LaMg3 (Fm-3m, BiF3 type) by measurement -> unit cell a = 7.48 Å
N2H6Cl2 (Pa-3, cubic) by measurement -> unit cell a = 7.86 Å
Ag (Fm-3m, fcc, 298 K) by measurement -> unit cell a = 4.1 Å
(NH4)2B4O5(OH)4(H2O)1.41 (orthorhombic, 260 K) by measurement -> unit cell a = 7.2 Å, b = 10.694 Å, c = 7.26 Å
La0.6Ba0.4Fe0.08Mn0.92O3 (R-3c, powder, rhombohedral perovskite) by measurement -> unit cell a = 5.532 Å, c = 13.552 Å
GeS (GeS type, rhombic) by measurement -> unit cell a = 4.298 Å, b = 10.44 Å, c = 3.647 Å
CsVO3 by measurement -> unit cell a = 5.393 Å, b = 12.249 Å, c = 5.786 Å
Sm2HfS5 (orthorhombic) by measurement -> unit cell a = 11.434 Å, b = 7.272 Å, c = 7.896 Å
BC2N (hexagonal) by measurement -> unit cell a = 2.482 Å
La2SnS5 (orthorhombic) by measurement -> unit cell a = 11.22 Å
BiVO4 (pucherite) by measurement -> unit cell b = 5.05 Å, c = 12 Å
YbOI (P4/nmm, PbFCl type) by measurement -> unit cell a = 3.878 Å, c = 9.179 Å
C45.7HfCl4.77 (stage 3 graphite intercalation compound, c-axis identity period (layer repeat)) by measurement -> unit cell c = 15.87 Å
CsAlGeO4 (powder, ABW type, Pc21n setting) by measurement -> unit cell a = 9.472 Å, b = 5.5 Å, c = 9.261 Å
MnBe(PO4)(OH) (väyrynenite) by measurement -> unit cell a = 5.41 Å, b = 14.49 Å, c = 4.73 Å
PrGaO3 (GdFeO3 type) by measurement -> unit cell a = 5.465 Å, b = 5.495 Å, c = 7.729 Å